Reported measurements

LiCl (Fm-3m, NaCl structure, 300 K) by measurement -> static permittivity 11.89
Si3N4 (amorphous, film, barrier film, written as SiN) by measurement -> static permittivity 7
Ba2NaNb5O15 (orthorhombic, unclamped (constant stress), along c, 296 K) by measurement -> static permittivity 51
LiNbO3 (R3c, unclamped (constant stress), along a) by measurement -> static permittivity 84
B (R-3m, β-rhombohedral, DC) by measurement -> static permittivity 10
(Ni0.3333Nb0.6667)0.4Ti0.6O2 (ceramic, microwave frequency) by measurement -> static permittivity 89.4
SiO2 (quartz, at 1 MHz, 298 K) by measurement -> static permittivity 4.44
Li2Mg1.1Ti0.7Nb0.2O4 (ceramic, rock salt, at microwave frequency) by measurement -> static permittivity 16.19